Experimental results

## RbClO3 (298 K)
Experimental results
heat capacity: 103 J/(mol K)

## Au (technically pure, 298 K)
Experimental results
heat capacity: 25 J/(mol K)

## AlO(OH) (diaspore, 298.15 K)
Experimental results
heat capacity: 53 J/(mol K)

## NiS (millerite, 298 K)
Experimental results
heat capacity: 47 J/(mol K)

## UO3 (298 K)
Experimental results
heat capacity: 82 J/(mol K)

## CaO (pressed material)
Experimental results
heat capacity: 42 J/(mol K)

## TiBr3 (R-3, 298.15 K)
Experimental results
heat capacity: 102 J/(mol K)

## Zn (P63/mmc, hcp, 293 K)
Experimental results
heat capacity: 25 J/(mol K)

## HgO (red, 298.24 K)
Experimental results
heat capacity: 44 J/(mol K)

## CrI2 (Cmcm, 298.15 K)
Experimental results
heat capacity: 74 J/(mol K)

## Mg(OH)2 (P-3m1, brucite, 298.15 K)
Experimental results
heat capacity: 77 J/(mol K)

## NiTe1.5 (295.57 K)
Experimental results
heat capacity: 64 J/(mol K)

## Ni (solid)
Experimental results
heat capacity: 26 J/(mol K)

## Nb (Im-3m, bcc, 298 K)
Experimental results
heat capacity: 25 J/(mol K)

## MnS2 (Pa-3, hauerite (C2), 298 K)
Experimental results
heat capacity: 70 J/(mol K)

## NaCl (mean over 0 to 100 C, 273 to 373 K)
Experimental results
heat capacity: 54 J/(mol K)